Experimental results

Bi4Ti2.98V0.02O12.01 (at 1 kHz) | measured | static permittivity 170
(Ba0.94Sr0.06)4.2Sm9.2Ti18O54 (ceramic, at microwave frequency) | measured | static permittivity 80